NbTaVW (polycrystal, as-cast) | experimental | density 12.65 g/cm³